Values from experiment

Si3N4 (amorphous, film, PECVD film on GaN, MISFET structure) | experimental | breakdown field 1.5 MV/cm